Experimental results

| composition | formation enthalpy [kcal/mol], experimental |
|---|---|
| W2C (298 K) | -6.3 |
| MnO (298 K) | -91 |
| UCd11 (298 K) | -11 |
| KI3 (298 K) | -77 |
| Gd(BrO3)3(H2O)9 (298 K) | -843 |
| U3O7 (β, 298 K) | -818 |
| ICl3 (298 K) | -21 |
| FeCl2 | -82 |
| ZrH2 (ε, 298 K) | -40 |
| RbBr (298 K) | -96 |
| Cu2O (298 K) | -43 |
| NaCl (NaCl type, 298 K) | -98 |
| Nb2O5 (298 K) | -454 |
| CrF3 (298 K) | -266 |
| Ba(OH)2 (298 K) | -226 |
| MoCl5 (298 K) | -127 |
| POBr3 (298 K) | -110 |
| CrCl2 (298 K) | -95 |
| Na3VO4 (298 K) | -420 |
| SnS (Pnma, herzenbergite) | -24 |
| OsP2 (298 K) | -33 |
| Pr2O3 (298 K) | -436 |
| SrCl2(H2O)6 | -627 |
| Ca2B2O5 (298 K) | -654 |